Measured properties

compound & method & linear thermal expansion coefficient [10⁻⁶/K] \\
\hline
MgO (293 to 1473 K) & experiment & 14.45 \\
SiC (ceramic, hot-pressed, typical commercial, 293 to 1273 K) & experiment & 4.55 \\